{"formula": "Ca (polycrystal, for Fe, 823 to 1073 K)", "source": "experimental", "activation energy of diffusion [kJ/mol]": 124.8}
{"formula": "Fe (Im-3m, α, for N)", "source": "experimental", "activation energy of diffusion [kJ/mol]": 74}